Reported measurements

Q: What standard entropy has been measured for LiAlO2 (298 K)?
A: 53.31 J/(mol K).